Experimental results

- SrRuO3 (GdFeO3 type, orthorhombic): magnetic order (experimental) ferromagnetic
- Pr3Fe62B14 (Im-3m, metastable phase): magnetic order (experimental) ferromagnetic
- Ca2Fe2O5 (Pnma): magnetic order (experimental) antiferromagnetic
- Ho (below 20 K, helical with c-axis ferromagnetic component): magnetic order (experimental) ferromagnetic